Measured properties

composition, source, Schottky barrier for electrons [eV]
"Si (n-type, highest reported value, with Cu, 300 K)", experimental, 0.8